Reported measurements

Cu (commercial purity, 293 K) | lab-measured | linear thermal expansion coefficient 17 10⁻⁶/K
Al (100 K) | lab-measured | linear thermal expansion coefficient 12.5 10⁻⁶/K
CuCo2O4 (spinel, 1073 K) | lab-measured | linear thermal expansion coefficient 11.4 10⁻⁶/K
Bi (along c, 10 K) | lab-measured | linear thermal expansion coefficient 0.45 10⁻⁶/K
SiC (4H) | lab-measured | linear thermal expansion coefficient 3.08 10⁻⁶/K
Mg (P63/mmc, hcp, in the basal plane, 293 to 373 K) | lab-measured | linear thermal expansion coefficient 25.6 10⁻⁶/K
CdO (Fm-3m, NaCl type, mean coefficient on heating, labelled alpha-1000) | lab-measured | linear thermal expansion coefficient 13.2 10⁻⁶/K
Ni3Al (1073 K) | lab-measured | linear thermal expansion coefficient 15.1 10⁻⁶/K
SiO2 (amorphous, film, CVD from TEOS at 700 C) | lab-measured | linear thermal expansion coefficient 0.64 10⁻⁶/K
Al2O3 (1473 K) | lab-measured | linear thermal expansion coefficient 9.27 10⁻⁶/K
Mg (P63/mmc, hcp, 293 to 573 K) | lab-measured | linear thermal expansion coefficient 27.9 10⁻⁶/K
YAlO3 (orthorhombic, along principal axis 1) | lab-measured | linear thermal expansion coefficient 9.5 10⁻⁶/K